Reported measurements

Q: What standard entropy has been measured for BeCl2(H2O)4?
A: 243 J/(mol K).

Q: What standard entropy has been measured for SrSO4 (298 K)?
A: 121.8 J/(mol K).